{"formula": "Si (amorphous, film, at 250 nm, glow discharge, deposited at 27 C)", "source": "measured", "reflectance [%]": 37}
{"formula": "Ta (at 579 nm, computed from measured optical constants)", "source": "measured", "reflectance [%]": 44}